composition & method & activation energy of diffusion [kJ/mol] \\
\hline
SiO2 (amorphous, 30Si tracer, for Si, 1373 to 1673 K) & experiment & 579 \\
Ge (for B, 1000 to 1200 K) & experiment & 444 \\
U (gamma, for U, 1073 to 1323 K) & experiment & 115 \\
Fe (Im-3m, bcc, paramagnetic state, for Mo) & experiment & 226 \\
Ag0.945Ge0.055 (for Ag, 973 to 1048 K) & experiment & 185 \\
Ti (interstitial O in presence of impurities, anelastic relaxation peak, 2 at.% O, for O, 723 K) & experiment & 201 \\
CsCl (for Cs) & experiment & 148 \\
Zn (for Au, 588 to 688 K) & experiment & 124 \\
Fe (γ, for C, 1123 to 1578 K) & experiment & 148 \\
Fe (Im-3m, α, for C) & experiment & 76 \\
Fe (fcc, for H) & experiment & 43 \\
Zr (α, for H, 548 to 973 K) & experiment & 45 \\
La0.75Ca0.25CrO3 (ceramic, bulk Sr-Ca interdiffusion, for Sr) & experiment & 318 \\
Fe0.967Cr0.033 (for Fe, 953 to 1093 K) & experiment & 252 \\
Al2O3 (tritium, for H, 873 to 1273 K) & experiment & 239 \\
Ni0.9276Ti0.0724 (polycrystal, for Ni, 1202 to 1501 K) & experiment & 277 \\
Cu (for Pd, 1080 to 1329 K) & experiment & 228 \\
Pb (fcc, for Pb) & experiment & 101 \\
Cd (for Cd, in the basal plane, 420 to 600 K) & experiment & 82 \\
Fe (Im-3m, α (bcc), for Mo) & experiment & 283 \\
UO2 (for Kr, 1373 to 1873 K) & experiment & 318 \\
Mg (chemical diffusion, for La, 813 to 871 K) & experiment & 102 \\
W (for W) & experiment & 600 \\
K (for Rb, 273 to 333 K) & experiment & 37 \\
Ag (for H) & experiment & 31 \\
Sn (body-centred tetragonal, for Sn, in the basal plane, 433 to 501 K) & experiment & 105 \\
NaCl (for Na) & experiment & 155 \\
Ag (for Hg) & experiment & 160 \\
Co56Cr18Ni26 (polycrystal, for Co, 1373 to 1623 K) & experiment & 269 \\
Pt (polycrystal, high-energy term of two-exponential fit, for Pt, 773 to 1998 K) & experiment & 391 \\
Al2O3 (polycrystal, for Xe, 673 to 1673 K) & experiment & 355 \\
Cu6Sn5 (η, tracer, bulk, for Cu) & experiment & 80 \\